Experimental results

Experiment gives TiO2 (P42/mnm, rutile, approximate; chemical diffusion, about 1e19 Li/cm3, for Li, along c) a diffusion prefactor D0 of 0.3 cm²/s.
Experiments find that Al0.0795Fe0.9205 (polycrystal, for Co) has a diffusion prefactor D0 of 1.9 cm²/s.
Experiment gives Ni (Fm-3m, fcc, for Ni) a diffusion prefactor D0 of 0.92 cm²/s.
Experiment gives Cr (for C, 873 to 1673 K) a diffusion prefactor D0 of 0.21 cm²/s.
Experiment gives Zr (Im-3m, polycrystal, β, higher-energy term of two listed, for Mo, 1173 to 1908 K) a diffusion prefactor D0 of 2.63 cm²/s.
Experiments find that InSb (for In, 673 to 773 K) has a diffusion prefactor D0 of 6e-07 cm²/s.
Experiment gives Ti (polycrystal, β, lower-energy term of two listed, for Mn, 1173 to 1873 K) a diffusion prefactor D0 of 0.0061 cm²/s.
Experiment gives Ni (second term of two-exponential fit, for Ni, 815 to 1670 K) a diffusion prefactor D0 of 370 cm²/s.
Experiments find that Fe (Im-3m, bcc, alpha and delta iron, fit to combined data, for N, 223 to 1743 K) has a diffusion prefactor D0 of 0.00488 cm²/s.
Experiment gives Fe0.742Mn0.258 (for Mn, 1263 to 1513 K) a diffusion prefactor D0 of 0.12 cm²/s.
Experiments find that Ti (P63/mmc, α, 1 atm N2, measured above the α-β transformation point, for N, 1173 to 1873 K) has a diffusion prefactor D0 of 0.012 cm²/s.
Experiment gives V (α, for D, 233 to 573 K) a diffusion prefactor D0 of 0.00037 cm²/s.